composition, source, Curie temperature [K]
Ge0.99Mn0.01Te, experimental, 2.3
Eu0.70La0.30S, experimental, 24.7
"Co2VGa (Fm-3m, L2_1)", experimental, 349
"Y6Fe23 (Fm-3m, Th6Mn23 type, approximate)", experimental, 485
Nd0.0625Sm0.4375Sr0.5MnO3, experimental, 115
TbCo3B2, experimental, 31
"Co64V15Si12Al9 (I4/mmm, D0_22 martensite)", experimental, 92
Cr1.98Te3, experimental, 170